Laboratory data

formula, source, elastic constant C44 [GPa]
Tb, measured, 22
TiC (298 K), measured, 175
"Fe2O3 (R-3c, hematite, 298 K)", measured, 86
MnO (500 K), measured, 76
"In (bct, 77 K)", measured, 7.6
Bi (293 K), measured, 11